Measured properties

Experiment gives LiTaO3 (at 800 nm, in the basal plane) a refractive index of 2.1.
Experiments find that Al2O3 (sapphire, Ti-doped (0.02-0.45 wt% Ti2O3)) has a refractive index of 1.8.
Experiments find that ZnS (at 3000 nm) has a refractive index of 2.3.
Experiment gives KMnF3 (at 589 nm) a refractive index of 1.4.
Experiments find that Pb5(AsO4)3Cl (at 589 nm, mimetesite, in the basal plane) has a refractive index of 2.1.
Experiments find that ZnS (infrared material) has a refractive index of 2.2.
Experiment gives Si (optical frequencies) a refractive index of 3.4.
Experiments find that NaAlO2 (Pna21, at 589 nm, orthorhombic, middle principal value) has a refractive index of 1.6.
Experiment gives KH2PO4 (tetragonal, 298 K) a refractive index of 1.5.
Experiments find that KCl (Fm-3m, at 400 nm, sylvite, relative to air, 293 K) has a refractive index of 1.5.
Experiments find that Li1.12Na0.05Mg6.52Si7.93O21.91F2.09 (at 589 nm, proto-amphibole, orthorhombic, middle principal value) has a refractive index of 1.6.
Experiment gives CaTiSiO5 (at 589 nm, titanite, natural gem, varies considerably, least principal value) a refractive index of 1.9.
Experiment gives Cs2SO4 (at 671 nm, greatest principal value) a refractive index of 1.6.
Experiment gives Ca2Al2.43Fe0.57Si3O12(OH) (at 589 nm, epidote, greatest principal value) a refractive index of 1.8.
Experiment gives SiO2 (amorphous, at 308 nm) a refractive index of 1.5.
Experiments find that ZnWO4 (at 589.3 nm, middle principal value, 298 K) has a refractive index of 2.2.
Experiments find that Fe2O3 (R-3c, at 589 nm, hematite, along extraordinary) has a refractive index of 2.9.
Experiment gives InAs (at 563 nm, cubic) a refractive index of 4.3.
Experiment gives Na4P2O6(H2O)10 (at 589 nm, middle principal value) a refractive index of 1.5.
Experiment gives AsS (P21/c, at 589 nm, realgar, middle principal value) a refractive index of 2.7.
Experiment gives HMgPO4(H2O)7 (at 589 nm, greatest principal value) a refractive index of 1.5.
Experiments find that Al2O3 (film, within transparency range) has a refractive index of 1.7.
Experiment gives Al7(BO3)(SiO4)3O3 (at 589 nm, dumortierite, natural red-brown gem, middle principal value) a refractive index of 1.7.
Experiment gives Si (at 2638 nm) a refractive index of 3.4.